Values from experiment

When MgO (from infrared oscillator fit, 950 K) is measured, the static permittivity is 10.23.
When Nb2O5 is measured, the static permittivity is 67.
Researchers measured Al2O3 (temperature doubtful, printed as about 20 K) and found that its static permittivity is 9.5.
Researchers measured SiO2 (amorphous, film, thermally grown oxide) and found that its static permittivity is 3.9.
Researchers measured CdS (P63mc, wurtzite) and found that its static permittivity is 9.1.
When AgI (F-43m, zinc blende) is measured, the static permittivity is 7.
Researchers measured Ba4.78Na1.22Nb9.22Ti0.78O30 (along c, 298 K) and found that its static permittivity is 63.8.
When Sr0.2La0.8Ti0.2Al0.8O3 (perovskite, at microwave frequency) is measured, the static permittivity is 26.7.